Values from experiment

Task: give the experimental result for MoO3 (Pnma, orthorhombic, 298 K).
Answer: formation enthalpy -745 kJ/mol

Q: What formation enthalpy has been measured for H1.68MoO3 (298 K)?
A: -819 kJ/mol.